| compound | exciton binding energy [meV], lab-measured |
|---|---|
| TlBr (Pm-3m, CsCl structure, direct X6+ x X6- exciton, 1s, longitudinal-valley state (peak 1B), 4.2 K) | 9.2 |
| MoS2 (P63/mmc, 2H, A exciton, approximate) | 55 |